Experiments find that Eu2(MoO4)3 has a ferroelectric Curie temperature of 161 °C. Experiment gives Cd2Nb2O7 (pyrochlore type) a ferroelectric Curie temperature of -88 °C. Experiment gives Pb0.92Bi0.07La0.01(Fe0.405Nb0.325Zr0.27)O3 (ceramic, perovskite) a ferroelectric Curie temperature of 150 °C. Experiment gives Bi0.74Pb0.26Fe0.6Zn0.07Ti0.33O3 (ceramic, perovskite, fine-grained) a ferroelectric Curie temperature of 590 °C.